SnO2 (film, 1.5e+20 carriers per cm³, F-doped, textured, VU-type) | experimental | electron mobility 56 cm²/(V s)